Si (intrinsic (lattice) mobility, drift, 298 K) by measurement -> electron mobility 1360 cm²/(V s)
GaAs (film, 4.5e+14 carriers per cm³, n-type epitaxial layer, carrier density at 300 K, Hall, 77 K) by measurement -> electron mobility 120000 cm²/(V s)
GeSe2 (amorphous, at 10^3 V/cm, dispersive transport, drift, 298 K) by measurement -> electron mobility 0.14 cm²/(V s)
Hg0.763Cd0.237Te (film, 3.1e+15 carriers per cm³, n-type, In-doped MBE layer; temperature not stated for mobility (lifetime quoted at 80 K)) by measurement -> electron mobility 100000 cm²/(V s)
Fe0.995Pt0.005Si2 (Cmce, polycrystal, 2.7e+20 carriers per cm³, β, n-type, sintered, about 95% dense, Hall, 300 K) by measurement -> electron mobility 0.89 cm²/(V s)
CoSi (semimetal, two-carrier analysis, 4 K) by measurement -> electron mobility 800 cm²/(V s)
Ga0.69In0.31As (Fe-doped bulk crystal, Hall) by measurement -> electron mobility 2395 cm²/(V s)
CuInSe2 (film, 1.4e+15 carriers per cm³, n-type, evaporated with 2 at% In excess, 300 K) by measurement -> electron mobility 20 cm²/(V s)
ZnTe (F-43m, zincblende) by measurement -> electron mobility 330 cm²/(V s)
SnO2 (film, 9.5e+19 carriers per cm³, undoped, spray pyrolysis, Ar annealed at 400 C) by measurement -> electron mobility 13 cm²/(V s)
CdS (highest reported value, Hall, 300 K) by measurement -> electron mobility 200 cm²/(V s)
SnO2 (film, 1.3e+20 carriers per cm³, F-doped, before hydrogen plasma treatment) by measurement -> electron mobility 10 cm²/(V s)